In the laboratory, Al (mean over 0-100 C, 273 to 373 K) shows a heat capacity of 24.74 J/(mol K).
In the laboratory, As (293 K) shows a heat capacity of 22.65 J/(mol K).
According to lab measurements, Fe2O3 (hematite, 298 K) has a heat capacity of 103.9 J/(mol K).
In the laboratory, S (α rhombic, 298 K) shows a heat capacity of 22.64 J/(mol K).
In the laboratory, PbSO4 (anglesite, 298 K) shows a heat capacity of 104.3 J/(mol K).
According to lab measurements, MgF2 has a heat capacity of 57.3 J/(mol K).
According to lab measurements, PbS (Fm-3m, galena, 298 K) has a heat capacity of 49.48 J/(mol K).
According to lab measurements, NaFeO2 (296.11 K) has a heat capacity of 84.24 J/(mol K).
In the laboratory, AlBr3 (298 K) shows a heat capacity of 102.5 J/(mol K).
In the laboratory, Zn (hcp, 300 K) shows a heat capacity of 25.4 J/(mol K).
According to lab measurements, PbS (galena, mean over 0-100 C, 273 to 373 K) has a heat capacity of 50 J/(mol K).
According to lab measurements, Pt (cast, pure, 291 K) has a heat capacity of 26.14 J/(mol K).
According to lab measurements, Mg(OH)2 (P-3m1, brucite, 298 K) has a heat capacity of 77.27 J/(mol K).
According to lab measurements, Zn (298.15 K) has a heat capacity of 25.38 J/(mol K).
In the laboratory, CaSi (Cmcm, orthorhombic, 298.15 K) shows a heat capacity of 46.42 J/(mol K).
In the laboratory, Zr (mean over 0 to 100 C, 273 to 373 K) shows a heat capacity of 26.5 J/(mol K).